Values from experiment

composition	melting point (measured) [°C]
Ge(NCO)4	-8
U3Si2	1666
Pt0.892Rh0.108 (thermocouple alloy, 6 wt% Rh)	1810
MgTi2O5	1680
Pb2SO5 (congruent)	965
CaLaF5	1400
Al2O3 (bulk)	2050
Co7W6 (incongruent)	1620
Cu (approximate value)	1082
W (polycrystal, wire or filament)	3410
CdLu2S4 (Fd-3m, spinel, congruent)	1640
CaTiO3 (cubic)	1980
Be12V	1700
HfC (approximate)	3900
ZrCl4 (triple point)	437
HBO2 (III, orthorhombic)	176
YVO4 (I41/amd, zircon)	1810
MgZnF4	1185
UO2 (Fm-3m, fluorite)	2805
Mo2C (hexagonal)	2600
SmCl3(H2O)6	142
Se (gray trigonal)	220
Zn3As2	1015
Mn(NO3)2(H2O)4	37.1